Experimental results

Experiment gives Cu0.91Ge0.09 (intrinsic fault, 298 K) a stacking-fault energy of 0.004 J/m².